{"formula": "Eu2O3 (Ia-3, C-type, to A-type hexagonal, on compression)", "source": "measured", "transition pressure [GPa]": 6}
{"formula": "Sr (tI4, Sn type, to mC12, 298 K)", "source": "measured", "transition pressure [GPa]": 37.7}
{"formula": "Tl (I, to phase II)", "source": "measured", "transition pressure [GPa]": 3.67}
{"formula": "Si (P63/mmc, hexagonal close packed (Si-VII), to face-centred cubic (Si-X))", "source": "measured", "transition pressure [GPa]": 79}
{"formula": "CaFe2As2 (to collapsed tetragonal, 50 K)", "source": "measured", "transition pressure [GPa]": 0.3}
{"formula": "SrCO3 (Pnma, strontianite (aragonite type), to post-aragonite structure (Pmmn), on compression)", "source": "measured", "transition pressure [GPa]": 26}
{"formula": "Cs (bcc, to close-packed structure)", "source": "measured", "transition pressure [GPa]": 2.1575}
{"formula": "Zn0.84Be0.16Se (F-43m, zinc blende, to metallic rock salt, onset on loading)", "source": "measured", "transition pressure [GPa]": 21.1}
{"formula": "Ce (γ (fcc), to α phase (fcc, isostructural))", "source": "measured", "transition pressure [GPa]": 0.67}
{"formula": "RbI (Fm-3m, NaCl type, to CsCl type (coordination 6 to 8))", "source": "measured", "transition pressure [GPa]": 0.4}
{"formula": "KMnF3 (Pm-3m, cubic perovskite, to tetragonal I4/mcm, 298 K)", "source": "measured", "transition pressure [GPa]": 3.1}
{"formula": "Fe0.65Mg0.35CO3 (rhombohedral phase I, to orthorhombic phase II, onset at high temperature, 1500 K)", "source": "measured", "transition pressure [GPa]": 60}